Measured properties

KH2PO4 (point group -42m, r41, 298 K) by measurement -> Pockels coefficient 8.6 pm/V
ZnTe (at 589 nm, r41, unclamped (low frequency)) by measurement -> Pockels coefficient 4.51 pm/V
BaTiO3 (r42) by measurement -> Pockels coefficient 1300 pm/V
(PbMg0.3333Nb0.6667O3)0.74(PbTiO3)0.26 (effective coefficient r_c, poled along <111>, 298 K) by measurement -> Pockels coefficient 91 pm/V
LiNbO3 (r33, approximate) by measurement -> Pockels coefficient 30.8 pm/V
LiNbO3 (at 633 nm, r33, unclamped (low frequency)) by measurement -> Pockels coefficient 32.2 pm/V
CdS (at 3390 nm, r13, unclamped) by measurement -> Pockels coefficient 3.5 pm/V
Rb2Mn2(SO4)3 (r41, unclamped, at 453-642 nm) by measurement -> Pockels coefficient 1.9 pm/V
GaAs (r41, at 0.8-1.0 um) by measurement -> Pockels coefficient 1.2 pm/V
Bi12TiO20 (at 633 nm, r41) by measurement -> Pockels coefficient 5.75 pm/V
BaTiO3 (at 633 nm, tetragonal (4mm), r13, clamped) by measurement -> Pockels coefficient 8 pm/V
KTa0.62Nb0.38O3 (r33, unclamped) by measurement -> Pockels coefficient 400 pm/V
Ba0.25Sr0.75Nb2O6 (r33, absolute value, 298 K) by measurement -> Pockels coefficient 1340 pm/V
KH2PO4 (at 514 nm, main component) by measurement -> Pockels coefficient 10.6 pm/V
Pb0.79La0.21Ti0.9475O3 (film, at 632.8 nm, effective linear coefficient r, transverse field, in-plane poled, nominal composition) by measurement -> Pockels coefficient 81 pm/V
NH4H2PO4 (r41) by measurement -> Pockels coefficient 24.5 pm/V
KH2PO4 (at 546.1 nm, r63, 293 K) by measurement -> Pockels coefficient 10.5 pm/V
KSr2Nb5O15 (at 633 nm, effective rc = r33-(n1/n3)^3 r13, unclamped) by measurement -> Pockels coefficient 130 pm/V
Ba2NaNb5O15 (at 633 nm, r13, unclamped (low frequency)) by measurement -> Pockels coefficient 15 pm/V
SiO2 (quartz, r41, low frequency (unclamped)) by measurement -> Pockels coefficient 0.2 pm/V
CdTe (r41 = r52 = r63) by measurement -> Pockels coefficient 6.8 pm/V
Tl2Mn2(SO4)3 (P213, langbeinite, r41, derived from measured n^3 r41 with estimated index 1.80) by measurement -> Pockels coefficient 2.1 pm/V
GdCa4O(BO3)3 (at 632.8 nm, r31, unclamped, 298 K) by measurement -> Pockels coefficient 0.6 pm/V
LiNbO3 (at 632.8 nm, r33) by measurement -> Pockels coefficient 30 pm/V